Experimental results

[measured] MnO2 (β, transition to helical magnetic state): Néel temperature = 92 K